Values from experiment

H0.1Nb0.9 (cubic bcc) | experimental | superconducting temperature 7.38 K
ThIr3B2 (hP6 (CaCu5 type)) | experimental | superconducting temperature 2.09 K
NbN (Fm-3m, rock salt) | experimental | superconducting temperature 15.2 K
Nb0.75Ti0.25 (Im-3m, bcc) | experimental | superconducting temperature 10 K
MoB2.5 (P6/mmm, AlB2 type, nominal composition, splat-melted, boron-excess MoB2 phase) | experimental | superconducting temperature 7.45 K
U (orthorhombic) | experimental | superconducting temperature 0.2 K
Tl2Ba2CaCu2O8 (film, Tl-2212, epitaxial film on CeO2-buffered sapphire) | experimental | superconducting temperature 103 K
Al3Mg2 | experimental | superconducting temperature 0.84 K
HfH0.18 (α, hydrogen or deuterium implanted at low temperature, maximum value, disordered layer) | experimental | superconducting temperature 1.75 K
AuGa2 (Fm-3m, polycrystal, fluorite, transition midpoint, nominal composition, probably slightly Ga-rich, minor second phase) | experimental | superconducting temperature 1.81 K
Tl2Ba2CuO6 (optimally doped, unspecified excess oxygen) | experimental | superconducting temperature 90 K
YBa2Cu3O7 (oxygen content close to 7) | experimental | superconducting temperature 91 K
TaS1.2Se0.8 | experimental | superconducting temperature 3.9 K
Nb0.8B2 (P6/mmm, polycrystal, AlB2 type, arc-melted, not annealed) | experimental | superconducting temperature 3.7 K
Pr0.83LaCe0.17CuO4 (fully reduced by vacuum annealing) | experimental | superconducting temperature 5.1 K
TbFeAsO0.85 (P4/nmm, polycrystal) | experimental | superconducting temperature 42 K
Li0.8Ti2.2O4 | experimental | superconducting temperature 11.5 K
LaPtGe | experimental | superconducting temperature 3.4 K
TaNb2HfZrTi | experimental | superconducting temperature 7.85 K
Nb0.24Tc0.76 (chi phase (alpha-Mn type)) | experimental | superconducting temperature 12.9 K
ErRh1.1Sn3.6 (tetragonal phase II, upper transition of reentrant superconductor) | experimental | superconducting temperature 0.97 K
La1.8Sr0.2CuO4 (I4/mmm, K2NiF4 type, resistive midpoint, oxygen-annealed) | experimental | superconducting temperature 36.2 K
Nb3Ir (Pm-3n, A15) | experimental | superconducting temperature 1.76 K
Pb1.2Mo6Se8 (Chevrel phase) | experimental | superconducting temperature 3.8 K